KAlSi2O6 (leucite, specific gravity of mineral) was studied experimentally, and its density equals 2.45 g/cm³.
BaMnF4 (Cmc21, orthorhombic, 298 K) was studied experimentally, and its density equals 4.634 g/cm³.
Pb3As4S9 (baumhauerite, triclinic, calculated from X-ray cell) was studied experimentally, and its density equals 5.41 g/cm³.
Pd (Fm-3m) was studied experimentally, and its density equals 11.9 g/cm³.
As measured, U(BH4)4 is found to have a density of 2.71 g/cm³.
Pu (δ', body-centered tetragonal, high-temperature phase, true measurement temperature unclear) was studied experimentally, and its density equals 16 g/cm³.
MnO (manganosite, specific gravity of mineral) was studied experimentally, and its density equals 5.36 g/cm³.
As measured, Cu2Pb5(SO4)3(CO3)(OH)6 (caledonite) is found to have a density of 5.6 g/cm³.